Experiments find that Ni (nominal value, 300 K) has a Young's modulus of 210 GPa. Experiment gives SiC (ceramic, hot-pressed, grade SiC-B) a Young's modulus of 446 GPa. Experiments find that PbZn0.3067Nb0.6133Ti0.08O3 (1/s11 at constant electric field, along 1 axis) has a Young's modulus of 11.5 GPa. Experiment gives Cu (298 K) a Young's modulus of 127 GPa. Experiment gives Al72Pd19.5Mn8.5 (icosahedral quasicrystal) a Young's modulus of 174 GPa. Experiments find that Si (Fd-3m, diamond, along [111], 298 K) has a Young's modulus of 190 GPa. Experiment gives SiO2 (quartz, in the basal plane) a Young's modulus of 76 GPa. Experiment gives Ir a Young's modulus of 519.75 GPa. Experiment gives Ru0.46Zr0.54 (Pm-3m, film, B2 (CsCl type), as-deposited by cosputtering at 400 C, RuZr phase dominant, 2.4 nm composition modulation, nanoindentation, 298 K) a Young's modulus of 177 GPa. Experiments find that Pt (polycrystal, annealed at 700 C, 293 K) has a Young's modulus of 169 GPa. Experiment gives Ta a Young's modulus of 182 GPa. Experiments find that La (α, 298 K) has a Young's modulus of 36.6 GPa. Experiments find that AlN has a Young's modulus of 327 GPa. Experiments find that Al2O3 (ceramic, about 5% porosity) has a Young's modulus of 365 GPa. Experiments find that Cu0.903Zn0.097 (polycrystal, α (fcc), nominal composition, converted from wt% Zn) has a Young's modulus of 124 GPa. Experiment gives Cu (soft, 293 K) a Young's modulus of 120 GPa. Experiment gives Cd a Young's modulus of 68.9 GPa. Experiment gives Ni a Young's modulus of 198 GPa. Experiments find that Co (hcp, 298 K) has a Young's modulus of 207 GPa. Experiments find that SiC (discontinuous fibre, tensile, along fibre axis) has a Young's modulus of 690 GPa. Experiments find that Th has a Young's modulus of 72 GPa. Experiment gives Ni (polycrystal, commercially pure, 293 K) a Young's modulus of 205 GPa. Experiments find that Al2O3 (ceramic, hot pressed, approximate, 298 K) has a Young's modulus of 400 GPa. Experiments find that Bi2Te2.7Se0.3 (polycrystal, nominal composition, Te-deficient, n-type) has a Young's modulus of 33.58 GPa.